Reported measurements

## NiBe (Pm-3m, B2, congruent)
Measured results
melting point: 1600 °C

## SrCl2
Measured results
melting point: 873 °C

## Na2Ga2GeSSe5 (orthorhombic, congruent)
Measured results
melting point: 606 °C

## YbF2 (Fm-3m, fluorite)
Measured results
melting point: 1407 °C